ZnNMn3 (Mn(3) site, noncollinear phase below 140 K, for Mn) by measurement -> ordered moment 1.03 μB
Mn2As (powder, Mn(II) site, for Mn, 298 K) by measurement -> ordered moment 3.5 μB
CrTiNdO5 (Pbam, for Cr, 1.5 K) by measurement -> ordered moment 2.95 μB
GdMo6S8 (Chevrel, z-component, low-temperature saturated, for Gd) by measurement -> ordered moment 6.5 μB
UPt3 (P63/mmc, MgCd3 type, approximate value, for U) by measurement -> ordered moment 0.02 μB
CeRh2Si2 (for Ce) by measurement -> ordered moment 1.8 μB
UGa3 (Pm-3m, Cu3Au type, for U, 4.2 K) by measurement -> ordered moment 0.72 μB
Li0.10Mn0.90Se (NaCl type, printed per metal atom, for Mn, 4.2 K) by measurement -> ordered moment 4.15 μB
DyMo6S8 (Chevrel phase, maximum ordered moment, for Dy, along [111]) by measurement -> ordered moment 8.77 μB
KCr3(OH)6(SO4)2 (jarosite, for Cr) by measurement -> ordered moment 1.1 μB
URu2Si2 (body-centred tetragonal, for U, along c) by measurement -> ordered moment 0.03 μB
Co2SiO4 (Co1 site (4a), for Co) by measurement -> ordered moment 3.87 μB
CeAl2 (maximum value in modulated-moment structure, for Ce) by measurement -> ordered moment 0.89 μB
NpIr2 (Fd-3m, cubic Laves phase (MgCu2 type), for Np) by measurement -> ordered moment 0.6 μB
NiS (just below the first-order magnetic transition, for Ni) by measurement -> ordered moment 1.5 μB
Er2Fe14BH2.58 (P42/mnm, 8j2 site, for Fe, 25 K) by measurement -> ordered moment 2.85 μB
Ce (P63/mmc, polycrystal, dhcp, from a possible, unconfirmed structure model, for Ce, along c) by measurement -> ordered moment 0.62 μB
TmFeO3 (distorted perovskite, low-temperature saturated moment, for Tm) by measurement -> ordered moment 0.09 μB
PrOFeAs (for Fe) by measurement -> ordered moment 0.48 μB
TbRh2Si2 (for Tb) by measurement -> ordered moment 8.92 μB
TlMnCl3 (for Mn, 77 K) by measurement -> ordered moment 4.7 μB
MnGeO3 (Pbca, orthorhombic, Mn II site, for Mn, 1.1 K) by measurement -> ordered moment 4.27 μB
Fe2As (P4/nmm, Cu2Sb type, M(II) site, for Fe) by measurement -> ordered moment 2.05 μB
Mn4N0.75C0.25 (fcc, majority-direction sublattice, for Mn) by measurement -> ordered moment 3.52 μB
Ca0.85Sr0.15CuO2 (powder, tetragonal, for Cu, in the basal plane, 10 K) by measurement -> ordered moment 0.51 μB
Fe0.5Ni0.5 (for Fe) by measurement -> ordered moment 2.6 μB
Fe2.875Cr0.125Al0.5Si0.5 (Fm-3m, powder, DO3, Cr on B and D sites, antiparallel to Fe, nominal composition, for Cr, 298 K) by measurement -> ordered moment 1.44 μB
Nd2Fe12Si2BH1.9 (P42/mnm, 4g site, for Nd, 2 K) by measurement -> ordered moment 3.2 μB
Gd2Ti2O7 (Fd-3m, polycrystal, pyrochlore, on the ordered three quarters of Gd spins, intermediate phase, 160Gd-enriched, for Gd, 0.8 K) by measurement -> ordered moment 7 μB
NiFe2O4 (octahedral site, for Fe) by measurement -> ordered moment 4.73 μB
CrVO4 (Cmcm, CrVO4 type, for Cr) by measurement -> ordered moment 2.1 μB
Fe (γ, for Fe) by measurement -> ordered moment 0.5 μB